Laboratory data

Task: give the experimental result for GaN (donor, for Te).
Answer: defect level below the conduction band 50 meV

Task: give the experimental result for Ge (double donor, neutral Se0 ground state A1, for Se).
Answer: defect level below the conduction band 268.2 meV

Task: give the experimental result for SiC (P63mc, 6H, donor, shallowest nitrogen level, for N, 9 K).
Answer: defect level below the conduction band 77 meV

Task: give the experimental result for Al0.15Ga0.85As (film, deeper oxygen-related electron trap, acceptor-like, apparent emission activation energy, for O).
Answer: defect level below the conduction band 500 meV